As measured, PuB6 (cubic) is found to have a melting point of 2100 °C.

As measured, Cu2SnS3 is found to have a melting point of 874 °C.

BF3NH3 was studied experimentally, and its melting point equals 180 °C.

SbCl3F2 was studied experimentally, and its melting point equals 55 °C.